By experiment, one obtains for Al0.5In0.5P a smallest direct gap of 2.52 eV.
By experiment, one obtains for Bi (semimetal, gap at L point, approximate) a smallest direct gap of 0.01 eV.
By experiment, one obtains for Sb2Se3 (polycrystal, stoichiometric) a smallest direct gap of 1.17 eV.
Measurements on TiO2 (I41/amd, anatase, 298 K) yield a smallest direct gap of 3.8 eV.